Reported measurements

Task: give the experimental result for DyO(OH) (monoclinic).
Answer: unit cell a = 5.98 Å, b = 3.64 Å, c = 4.29 Å

Task: give the experimental result for CaMo6Se8 (R-3, rhombohedral, hexagonal axes).
Answer: unit cell a = 9.5 Å, c = 11.83 Å

Task: give the experimental result for FeCl2 (R-3m, lawrencite, 298 K).
Answer: unit cell a = 3.593 Å, c = 17.58 Å

Task: give the experimental result for Cr7C3 (orthorhombic).
Answer: unit cell a = 4.532 Å, b = 7 Å, c = 12.131 Å

Q: What unit cell has been measured for ZnSO4(H2O)7 (goslarite, 298 K)?
A: a = 11.779 Å, b = 12.05 Å, c = 6.822 Å.

Task: give the experimental result for Li (P63/mmc, hcp, 78 K).
Answer: unit cell a = 3.09 Å

Task: give the experimental result for FeP2 (marcasite type).
Answer: unit cell a = 2.73 Å, b = 4.98 Å, c = 5.66 Å

Task: give the experimental result for PbSe (300 K).
Answer: unit cell a = 6.15 Å

Task: give the experimental result for LaF3.
Answer: unit cell a = 7.19 Å, c = 7.367 Å

Task: give the experimental result for Mg0.98Al0.02 (P63/mmc, hcp (A3)).
Answer: unit cell a = 3.21 Å, c = 5.21 Å

Task: give the experimental result for BiSI (298 K).
Answer: unit cell a = 8.46 Å, b = 10.15 Å, c = 4.14 Å

Task: give the experimental result for SiC (β).
Answer: unit cell a = 4.358 Å

Task: give the experimental result for Eu2O2SO4 (powder, orthorhombic).
Answer: unit cell c = 13.07 Å

Q: What unit cell has been measured for PbThF6 (LaF3 type)?
A: a = 7.28 Å, c = 7.404 Å.

Q: What unit cell has been measured for SrSO4 (celestite)?
A: b = 5.352 Å.

Task: give the experimental result for ThB4 (P4/mbm, powder, UB4 type).
Answer: unit cell a = 7.258 Å, c = 4.116 Å

Task: give the experimental result for Cs0.9K0.1Cl (Fm-3m, NaCl type, 843 K).
Answer: unit cell a = 7.025 Å

Task: give the experimental result for CuSCN (orthorhombic).
Answer: unit cell a = 7.255 Å, b = 11.051 Å, c = 6.683 Å

Task: give the experimental result for NiO (Fm-3m, rock salt).
Answer: unit cell a = 4.14 Å

Task: give the experimental result for Cr (Im-3m, α (A2)).
Answer: unit cell a = 2.875 Å

Task: give the experimental result for Li0.33MoO3 (triclinic).
Answer: unit cell a = 13.079 Å, b = 15.453 Å, c = 7.476 Å

Q: What unit cell has been measured for CuGa0.5In0.5SSe (F-43m, film, sphalerite, cubic sphalerite subcell, spray pyrolysis)?
A: a = 5.68 Å.

Task: give the experimental result for Pb4Ce6(SiO4)6(OH)2 (P63/m, apatite).
Answer: unit cell a = 9.77 Å, c = 7.19 Å

Q: What unit cell has been measured for CaSO4(H2O)0.5 (α-hemihydrate)?
A: a = 12.027 Å, b = 6.931 Å, c = 12.692 Å.